Experimental results

- Dy2(WO4)3 (298 K): formation enthalpy (measured) -4636 kJ/mol
- HgCN2 (298 K): formation enthalpy (measured) 276 kJ/mol